composition, source, unit cell
"Zr0.98Y0.04O2.02 (powder, tetragonal, pseudo-cubic fluorite-type cell, raw powder before nitriding, minor monoclinic phase present)", lab-measured, "a = 5.1 Å, c = 5.18 Å"
"Ag0.53Pd0.47 (film, evaporated film annealed at 673 K, composition from X-ray fluorescence)", lab-measured, a = 3.98 Å
BaO (fcc), lab-measured, a = 5.5 Å
Sr0.99AlEu0.01SiN3 (orthorhombic), lab-measured, "a = 9.84 Å, b = 5.76 Å, c = 5.18 Å"
K3FeF6 (tetragonal), lab-measured, "a = 8.59 Å, c = 8.66 Å"
"RbCrI3 (powder, β, 293 K)", lab-measured, "a = 13.77 Å, b = 8 Å, c = 7.07 Å"
"SmFe2Ge2 (I4/mmm, CeAl2Ga2 type)", lab-measured, "a = 4 Å, c = 10.48 Å"
"TiAl (P4/mmm, primitive tetragonal setting)", lab-measured, a = 2.83 Å
"KIO3 (pseudocubic perovskite-like, pseudocubic cell)", lab-measured, a = 8.94 Å
"PtZn2 (P6/mmm, C32)", lab-measured, "a = 4.1 Å, c = 2.74 Å"
Ca2FeB2Si2O10 (homilite), lab-measured, "a = 9.79 Å, b = 7.62 Å, c = 4.78 Å"
Sr2SnS4 (orthorhombic), lab-measured, "a = 9.98 Å, b = 10.31 Å, c = 7.24 Å"
"MgAl2(PO4)2(OH)2(H2O)8 (gordonite, triclinic)", lab-measured, "a = 5.25 Å, b = 10.53 Å, c = 6.97 Å"
"NbSnS2 (P63/mmc, powder)", lab-measured, "a = 3.32 Å, c = 17.37 Å"
NH4NO3 (IV), lab-measured, "a = 5.75 Å, b = 5.45 Å, c = 4.96 Å"
Yb15C19 (Sc15C19 type), lab-measured, "a = 7.91 Å, c = 15.54 Å"
"ThNb4O12 (tetragonal, perovskite-related)", lab-measured, "a = 7.78 Å, c = 7.84 Å"
"CoSb (P63/mmc, NiAs type (B8))", lab-measured, "a = 3.88 Å, c = 5.19 Å"
Tl2Ba2CuO6 (2201), lab-measured, a = 3.85 Å
"KGaSnSe4 (γ, cubic)", lab-measured, a = 13.56 Å
"GdCl3(H2O)6 (monoclinic, P2/n setting)", lab-measured, "a = 9.65 Å, b = 6.53 Å, c = 7.92 Å"
"Nb2C (α, orthorhombic)", lab-measured, c = 3.08 Å
NaNb6O15F (orthorhombic), lab-measured, "a = 3.95 Å, b = 10.19 Å, c = 14.72 Å"
Ba2CrUO6, lab-measured, a = 8.3 Å
"Ca18Mg2H2(PO4)14 (R3c, whitlockite)", lab-measured, "a = 10.35 Å, c = 37.09 Å"
V0.9Nb0.1C, lab-measured, a = 4.19 Å
"Ti3O5 (β (monoclinic), 298 K)", lab-measured, c = 9.9 Å
Mg5Tl2 (D8g), lab-measured, "b = 7.3 Å, c = 6.16 Å"
"Ce (β, hexagonal, 298 K)", lab-measured, "a = 3.68 Å, c = 11.86 Å"
Al(UO2)2(VO4)2(OH)(H2O)11 (vanuralite), lab-measured, "a = 10.55 Å, b = 8.44 Å, c = 24.52 Å"
NaYSiO4 (hexagonal), lab-measured, "a = 10.81 Å, c = 8.82 Å"
HgSO4(H2O), lab-measured, "a = 7.88 Å, b = 5.42 Å, c = 8.98 Å"